Experimental results

In the laboratory, BaTiO3 (approximate value, undoped) shows a ferroelectric Curie temperature of 120 °C.